According to lab measurements, ZnAl2O4 (Fd-3m, spinel) has a unit cell of a = 8.09 Å. In the laboratory, TlBa2CaCu2O7 (P4/mmm, 1212) shows a unit cell of a = 3.87 Å, c = 12.74 Å. In the laboratory, Cs0.30WO3 (powder, hexagonal tungsten bronze) shows a unit cell of a = 7.38 Å, c = 7.59 Å. According to lab measurements, MnS (P63mc, wurtzite, 298 K) has a unit cell of a = 3.98 Å, c = 6.45 Å. In the laboratory, KMnF3 (cubic, 192.4 K) shows a unit cell of a = 4.18 Å. In the laboratory, Mg(NH3)6Br2 (K2PtCl6 type) shows a unit cell of a = 10.47 Å. According to lab measurements, Sn (white tin) has a unit cell of a = 5.83 Å, c = 3.18 Å. In the laboratory, Ni49.9Mn28.6Ga21.5 (Fm-3m, polycrystal, L21 austenite, as-prepared microwire, 298 K) shows a unit cell of a = 5.83 Å. In the laboratory, Pt3Sc (Pm-3m, Cu3Au type) shows a unit cell of a = 3.95 Å. In the laboratory, La2O3 (Ia-3, cubic) shows a unit cell of a = 11.36 Å. In the laboratory, Ti (Im-3m, β, 1720 K) shows a unit cell of a = 3.34 Å. According to lab measurements, NaAgIn2GeS6 (monoclinic) has a unit cell of a = 12.08 Å, b = 7.63 Å, c = 12.18 Å.